Laboratory data

Researchers measured BaPd2 (Fd-3m, MgCu2 type) and found that its unit cell is a = 7.937 Å. When Ir2Si (δ-Ni2Si type) is measured, the unit cell is a = 5.284 Å, b = 3.989 Å, c = 7.615 Å. When NiAsS (P213, gersdorffite) is measured, the unit cell is a = 5.688 Å. Researchers measured Ac2O3 (hexagonal) and found that its unit cell is a = 4.078 Å. When Ce (Im-3m, δ (bcc), phase stable above 730 C) is measured, the unit cell is a = 4.11 Å. Researchers measured Na4Al3Si3O12Cl (P-43n, sodalite) and found that its unit cell is a = 8.91 Å. When Zn2(NH3)2(NH2)3Cl (298 K) is measured, the unit cell is a = 5.771 Å, b = 10.236 Å, c = 6.546 Å. When Al7N5O3 (21R) is measured, the unit cell is a = 3.051 Å.